Reported measurements

| composition | magnetic anisotropy constant [MJ/m³], measured |
|---|---|
| Fe (bcc, 298 K) | 0.048 |
| FePt (P4/mmm, L10, uniaxial Ku, rounded to one digit) | 7 |
| Fe0.15Co0.25Ni0.6 (293 K) | -0.0026 |
| MnBi (hexagonal) | 1.16 |
| Sm0.4Lu0.5Y1.2Ca0.9Ge0.9Fe4.1O12 (garnet, uniaxial perpendicular anisotropy Ku, 293 K) | 0.0023 |
| NiFe2O4 (spinel, depends on cooling rate) | -0.007 |
| CoFe2O4 (K1, 298 K) | 0.382 |
| Mn0.50Zn0.12Fe2.38O4 (90 K) | -0.0057 |
| Y2Fe14B (effective K1, 4.2 K) | 0.8 |
| Co0.7Zn0.3Fe2O4 (473 K) | -0.0021 |
| MgFe2O4 (K1, 293 K) | -0.0039 |
| Co0.0074Mg0.75Mn0.53Fe1.71O3.9674 (Fd-3m, spinel, K1, 198 K) | -0.00805 |
| Tb (low temperature) | -55 |
| BaCoFe17O27 (P63/mmc, W-type hexaferrite, K1, 290 K) | 0.021 |
| Co17Lu2 (298 K) | -0.2 |
| MnFe2O4 (90 K) | -0.02 |